Task: give the experimental result for Mg1.86Fe0.14SiS4 (orthorhombic, X-ray density).
Answer: density 2.505 g/cm³

Task: give the experimental result for Cd (listed as specific gravity).
Answer: density 8.64 g/cm³

Q: What density has been measured for HoMn2O5 (Pbam)?
A: 6.69 g/cm³.

Task: give the experimental result for Rb2MoO4 (C2/m, powder, I, monoclinic).
Answer: density 3.877 g/cm³

Task: give the experimental result for KAl2(AlSi3)O10(OH)2 (C2/c, muscovite 2M1, from X-ray cell).
Answer: density 2.834 g/cm³

Q: What density has been measured for NaAlH4?
A: 1.28 g/cm³.

Task: give the experimental result for Mg3F3(BO3) (P63/m, fluoborite, natural mineral).
Answer: density 2.98 g/cm³

Q: What density has been measured for W (288 to 293 K)?
A: 19.1 g/cm³.

Task: give the experimental result for Mo3Al.
Answer: density 8.2 g/cm³

Q: What density has been measured for ErH2 (Fm-3m, fluorite)?
A: 8.36 g/cm³.

Q: What density has been measured for Cu2CdGeS4 (Pmn21, wurtz-stannite, 300 K)?
A: 4.595 g/cm³.

Task: give the experimental result for YB12 (Fm-3m, cubic).
Answer: density 3.44 g/cm³

Task: give the experimental result for ZnGeP2 (chalcopyrite).
Answer: density 4.175 g/cm³

Q: What density has been measured for Cu6Hg0.92GeS5.92 (cubic)?
A: 5.494 g/cm³.

Task: give the experimental result for P (black, orthorhombic).
Answer: density 2.67 g/cm³

Task: give the experimental result for Al2O3 (polycrystal, commercial alumina fibre, 298 K).
Answer: density 3.9 g/cm³

Q: What density has been measured for NaCaAlF6(H2O) (thomsenolite, 298 K)?
A: 2.981 g/cm³.

Task: give the experimental result for PbCa3Zn4(SiO4)4 (P21/c, esperite, calculated from X-ray cell).
Answer: density 4.25 g/cm³

Task: give the experimental result for Ge3SbInTe6 (trigonal, X-ray density from lattice parameters).
Answer: density 6.4064 g/cm³

Task: give the experimental result for BaF2 (laser host, lightly Yb-doped).
Answer: density 4.83 g/cm³

Q: What density has been measured for Cu2Sb?
A: 8.339 g/cm³.

Q: What density has been measured for Ni0.676Fe0.35Si1.9545 (ξ)?
A: 4.91 g/cm³.

Q: What density has been measured for TmB66 (cubic, theoretical density)?
A: 2.73 g/cm³.

Task: give the experimental result for Mo0.66Re0.34 (Im-3m, bcc, nominal Mo-50Re by weight).
Answer: density 13.7 g/cm³